composition	monoclinic angle β (experimental) [°]
K2MoO4 (powder, monoclinic)	115.73
KMnF4 (8.1 K)	90.55